Laboratory data

composition	refractive index (measured)
NH4H2PO4 (at 600 nm, in the basal plane)	1.523
Na3.06K0.97Mg0.38Ca0.05Sr0.03Ba0.02Al5.15Si30.86O72(H2O)17.25 (at 589 nm, ferrierite, natural sample, analysed composition, greatest principal value)	1.477